compound	defect level below the conduction band (experimental) [eV]
Si (for Hg)	0.35
Si (donor, bond-centred hydrogen, approximate, for H)	0.2
Si (acceptor, defect configuration uncertain, for Co)	0.53
Si (donor, for H)	0.16
GaP (F-43m, zincblende, shallow donor, P site, for Te)	0.093
InP (electron trap, for Fe)	0.56
GaP (isoelectronic trap, for Cd-O complex)	0.4
GaP (F-43m, zincblende, donor, for Te)	0.0895
BN (h-BN, donor, O on N site, for O)	0.6
Si (irradiated, for divacancy)	0.39
SrSi2O2N2 (electron trap, 3+/2+ transition, Sr site, for Er)	0.9
Si (-/0 transition, 3 MeV proton irradiated, 300 K anneal, for divacancy)	0.41
Gd3Ga5O12 (3+ ground state, optical photoionization threshold, approximate, for Ce)	2.8
Si (diamond, acceptor, for trivacancy)	0.075
C (Fd-3m, diamond, donor, substitutional site, type Ib, for N)	1.7
Si (acceptor, electron-irradiated, for vacancy-oxygen centre (A-centre))	0.16
ZnS (film, deep electron trap E2, Al-related, n-type ZnS:Al, for Al)	0.39
SiC (P63mc, film, 4H, for Z1/2 centre (C vacancy related))	0.687
Si (double donor, +/0, substitutional, for S)	0.3182
C (Fd-3m, diamond, donor, for A centre (nearest-neighbour nitrogen pair))	4
Si (donor, for Mn-B pair)	0.55
SnO2 (P42/mnm, rutile, donor, for oxygen deficiency)	0.1
Gd3Al2Ga3O12 (3+ ground state, optical photoionization threshold, approximate, for Ce)	2.9
Si (double donor, (+/++), formed at 450 C, for oxygen thermal donor)	0.15